Values from experiment

According to lab measurements, Ag5Ba (P6/mmm, D2d) has a unit cell of a = 5.71 Å, c = 4.64 Å.
In the laboratory, Be3Al2Si6O18 (beryl) shows a unit cell of a = 9.23 Å, c = 9.19 Å.
In the laboratory, CaTiSiO5 (sphene) shows a unit cell of a = 7.07 Å, b = 8.72 Å, c = 6.56 Å.
In the laboratory, SrFe0.925S0.075O3 (Pm-3m, powder, cubic perovskite, oxygen-deficient (3-delta, delta not given), reduced by heating in N2 to 950 C) shows a unit cell of a = 3.93 Å.
In the laboratory, Se (A8) shows a unit cell of a = 4.37 Å, c = 4.96 Å.
According to lab measurements, Ca5(PO4)3Cl (chlorapatite, monoclinic, unique axis c, gamma 120 deg, b = 2a) has a unit cell of a = 9.63 Å, c = 6.76 Å.
According to lab measurements, Ti4SiC3 (MAX phase) has a unit cell of a = 3.05 Å, c = 22.67 Å.
According to lab measurements, Cu2Se (I4/mmm, tetragonal, distorted cuprite type, 383 K) has a unit cell of a = 10.4 Å, c = 3.93 Å.